TlFeTe₂ exhibits a bandgap of approximately 0.42 eV.

AgTlSe₂ is a semiconductor whose bandgap is around 0.72 eV.